Laboratory data

formula & method & reflectance [%] \\
\hline
Bi2S3 (Pnma, at 640 nm, bismuthinite, R2, higher of two polarisations) & experiment & 47.4 \\
CaWO4 (at 25000 nm, scheelite, polished surface) & experiment & 9 \\
Ag (at 582 nm, 298 K) & experiment & 95.4 \\
CuFeS2 (at 700 nm, chalcopyrite, maximum) & experiment & 42 \\
Cu (film, at 650 nm, freshly evaporated mirror coating, normal incidence) & experiment & 96.6 \\
Ag2Te (P21/c, at 640 nm, hessite, R1 polarisation) & experiment & 38.4 \\
Ag1.18Cu0.82S (at 400 nm, mckinstryite, R2, polished section) & experiment & 31.4 \\
PbAgSb3S6 (at 640 nm, R2, maximum polarisation) & experiment & 38 \\
Cu8Bi12S22 (C2/m, at 580 nm, hodrushite, R2, polished section) & experiment & 43.2 \\
Ir (at 700 nm) & experiment & 75.5 \\
MgFe2O4 (at 650 nm, magnesioferrite, natural mineral, may contain Fe2+, Mn, Al, Ti) & experiment & 16 \\
CuFeS2 (at 700 nm, chalcopyrite, minimum) & experiment & 41 \\